Nd0.667TiO3 (theoretical (X-ray) density) | lab-measured | density 5.8 g/cm³
Mg2SiO4 (Pnma, α, forsterite, calculated from X-ray cell) | lab-measured | density 3.225 g/cm³